Measured properties

Task: give the experimental result for TiS3.
Answer: density 3.25 g/cm³

Q: What density has been measured for ScVSe2O8 (P21/c, α, calculated from X-ray cell)?
A: 3.938 g/cm³.